Measured properties

formula	melting point (measured) [°C]
Ca3Al2O6 (β, cubic)	1535
ZnAg	710
Ag2CdSiS4 (orthorhombic, incongruent)	745
NaGaSi3O8 (feldspar)	1015
Na3AlF6	1027
Au2Bi (maldonite, cubic, incongruent)	373
K2Bi8Se13 (β)	700
CoAs3 (cubic)	942
Ni0.55Pd0.45 (congruent minimum of the solid solution)	1237
LiNbO3 (congruent composition)	1253
Dy5Ga3 (incongruent)	1210
ScBr3	970
UHg2 (incongruent, peritectic decomposition)	450
LiSr8 (incongruent)	497
Xe (solid)	-112.5
K2ThCl6	715
POCl3	1
Ga2Gd (congruent)	1400
SiO2	1700
Ca3(VO4)2	1470
Th3N4	2100
Na2CO3(H2O)10	33
Sb (on melting, in graphite crucible)	630.4
Na2B4O7(H2O)10 (monoclinic)	75